Reported measurements

Al (fcc, self-diffusion, for Al) by measurement -> activation energy of diffusion 1.3 eV
U (γ, for U) by measurement -> activation energy of diffusion 1.2 eV
Si (Fd-3m, diamond, for Si, 1128 to 1448 K) by measurement -> activation energy of diffusion 4.7 eV
Si (tritium isotope, for H, 673 to 773 K) by measurement -> activation energy of diffusion 0.57 eV
GaAs (low concentration limit, for Mn) by measurement -> activation energy of diffusion 2.5 eV
Si (for P, 1173 to 1473 K) by measurement -> activation energy of diffusion 3.4 eV
PbSe (1e+18 carriers per cm³, for Au) by measurement -> activation energy of diffusion 0.75 eV
Si (neutral-vacancy component only, for As) by measurement -> activation energy of diffusion 3.4 eV
Cu2O (at oxygen pressure 1e-4 atm, for O, 1060 to 1309 K) by measurement -> activation energy of diffusion 1.4 eV
NbH0.78 (β, from mean time-of-stay between jumps, for H) by measurement -> activation energy of diffusion 0.22 eV
Zn (hcp, for Zn) by measurement -> activation energy of diffusion 0.98 eV
Fe (lattice diffusion, for H, 327 to 770 K) by measurement -> activation energy of diffusion 0.069 eV
LiGa (β, 50 atom% Li, vacancy mechanism, for Li) by measurement -> activation energy of diffusion 0.11 eV
Si (for Tl, 1373 to 1611 K) by measurement -> activation energy of diffusion 4.3 eV
InSb (for Fe) by measurement -> activation energy of diffusion 0.25 eV
Si (interstitial solute, for He) by measurement -> activation energy of diffusion 0.58 eV
SiO2 (amorphous, for He, 297 to 573 K) by measurement -> activation energy of diffusion 0.24 eV
CdS (high Cd pressure, via S vacancies, for S) by measurement -> activation energy of diffusion 1.9 eV
LiF (low-temperature range, for Li, 633 to 833 K) by measurement -> activation energy of diffusion 0.71 eV
Al (bulk lattice diffusion, for Al) by measurement -> activation energy of diffusion 1.4 eV
GaSb (self-diffusion, single crystal or slightly polycrystalline, for Sb) by measurement -> activation energy of diffusion 3.5 eV
Mg (P63/mmc, hcp, for Mg) by measurement -> activation energy of diffusion 1.4 eV
Nb (bcc, mean of literature values, for N) by measurement -> activation energy of diffusion 1.5 eV
Si (neutral-vacancy component of diffusivity, for Ga) by measurement -> activation energy of diffusion 3.4 eV
NaCl (anion diffusion via vacancy pairs only, from fit to tracer diffusion in divalent-doped crystals, for Cl) by measurement -> activation energy of diffusion 2.5 eV
ZnO (substitutional (aligned) In, ion implanted, for In, along [10-11], 1123 to 1323 K) by measurement -> activation energy of diffusion 1.5 eV
Xe (solid, for Xe, 150 K) by measurement -> activation energy of diffusion 0.32 eV
Si (vacancy component of uncorrelated self-diffusion, for Si) by measurement -> activation energy of diffusion 4.4 eV
Ti (α, for C, 973 to 1153 K) by measurement -> activation energy of diffusion 1.9 eV
Si (for P) by measurement -> activation energy of diffusion 3.7 eV
SiO2 (amorphous, water diffusion, diffusivity assumed concentration independent, for H2O) by measurement -> activation energy of diffusion 0.79 eV
SiO2 (amorphous, film, glass source, for P) by measurement -> activation energy of diffusion 4 eV